composition & method & refractive index \\
\hline
Mn3Al2Si3O12 (at 589 nm, spessartite) & experiment & 1.8 \\
Cu(UO2)2(PO4)2(H2O)12 (at 589 nm, torbernite, in the basal plane) & experiment & 1.592 \\
CaMn(CO3)2 (at 589 nm, kutnohorite, in the basal plane) & experiment & 1.727 \\
BaGeO3 (at 589 nm, hexagonal, greatest principal value) & experiment & 1.726 \\
K2S2O8 (P1, at 589 nm, K4_1 type, middle principal value) & experiment & 1.4669 \\
Mg3(PO4)2 (P21/c, at 589 nm, farringtonite, middle principal value) & experiment & 1.544 \\
Ag3AsS3 (R3c, at 671 nm, proustite, along c) & experiment & 2.711 \\
Na3KMnCl6 (at 589 nm, greatest principal value) & experiment & 1.578 \\